{"formula": "Ce7Pt3 (P63mc, Th7Fe3 type, for Ce)", "source": "experimental", "Curie-Weiss temperature [K]": -12}
{"formula": "DyIrSi3", "source": "experimental", "Curie-Weiss temperature [K]": 16}
{"formula": "MnSe (α)", "source": "experimental", "Curie-Weiss temperature [K]": -361}
{"formula": "La0.6667Ca0.3333MnO3 (polycrystal)", "source": "experimental", "Curie-Weiss temperature [K]": 255}